Reported measurements

Measurements on Na0.3WO3 (tetragonal) yield a superconducting temperature of 0.5 K. Measurements on Tl2Ba2CuO6 (powder, onset) yield a superconducting temperature of 84 K. By experiment, one obtains for CTa (Fm-3m, B1) a superconducting temperature of 10.3 K. By experiment, one obtains for Nb2SC (Tm2SC type) a superconducting temperature of 5 K. By experiment, one obtains for SmRh4B4 a superconducting temperature of 2.75 K. Measurements on Zr0.7Be0.3 (amorphous) yield a superconducting temperature of 2.8 K. Measurements on Hg0.8Tl0.2Ba2Ca2Cu3O8.489 (ceramic, Hg-1223, sintered in capsule, annealed in oxygen flow) yield a superconducting temperature of 115 K. Measurements on Al (zero field) yield a superconducting temperature of 1.171 K. By experiment, one obtains for Nb3Sn (polycrystal, A15, midpoint, doped with 2 at.% Ti) a superconducting temperature of 16.5 K. Measurements on SrTiO3 (perovskite, doped to be conducting) yield a superconducting temperature of 0.35 K. By experiment, one obtains for Nb3Sn (Pm-3n, film, A15, ordered film, 0.45 um, residual resistivity 23 uohm cm) a superconducting temperature of 17.2 K. By experiment, one obtains for BiNb3 (Pm-3n, A15 (Cr3Si type)) a superconducting temperature of 4.5 K. By experiment, one obtains for Pd2SnTm (Fm-3m, D0_3 (BiF3 type)) a superconducting temperature of 1.77 K. Measurements on CHf0.25Mo0.75 (Fm-3m, B1) yield a superconducting temperature of 6.6 K. Measurements on HgBa2Ca4Cu5O12 (Hg-1245) yield a superconducting temperature of 108 K. Measurements on BSr2Ca3Cu4O11 (tetragonal, oxygen content 11+delta) yield a superconducting temperature of 110 K. Measurements on Tl1.7Ba2Ca1.06Cu2.32O8 (Tl-2212, oxygen excess of unstated delta) yield a superconducting temperature of 108 K. By experiment, one obtains for PbMo6S8 (bulk transition, superconducting sample) a superconducting temperature of 11.9 K. By experiment, one obtains for ZrMo2 (Fd-3m, C-15) a superconducting temperature of 0.125 K. Measurements on Bi2Sr2Ca2Cu3O10 (Bi-2223, maximum for the series) yield a superconducting temperature of 110 K. Measurements on Li0.06ZrNCl yield a superconducting temperature of 15.2 K. By experiment, one obtains for Zr0.70Mo0.30 (amorphous, film) a superconducting temperature of 4.27 K. Measurements on SmO0.85F0.15FeAs yield a superconducting temperature of 52 K. By experiment, one obtains for Cd (zero magnetic field) a superconducting temperature of 0.517 K.